By experiment, one obtains for (Li(H2O)4)2Co(H2O)4Ce(H2O)3(CeMo12O42)(H2O)3 (2p, Co2+, for Co) a core-level binding energy of 784.9 eV.

Measurements on Ho (3p1/2, for Ho) yield a core-level binding energy of 1923 eV.

By experiment, one obtains for LiI (4d3/2, for I) a core-level binding energy of 50.8 eV.

Measurements on PrFeO3 (powder, cubic perovskite, 1s, lattice oxygen, for O) yield a core-level binding energy of 528.9 eV.